{"formula": "GaAs (cubic, fundamental absorption edge, photoacoustic spectroscopy)", "source": "experimental", "optical gap [eV]": 1.43}
{"formula": "YVO4 (approximate absorption edge)", "source": "experimental", "optical gap [eV]": 4.0}
{"formula": "ZnO (film, nanorod array film, rods 150-200 nm wide)", "source": "experimental", "optical gap [eV]": 3.24}
{"formula": "Ba5Ta4O15 (P-3m1, powder, hexagonal layered perovskite, UV-vis diffuse reflectance, 298 K)", "source": "experimental", "optical gap [eV]": 3.97}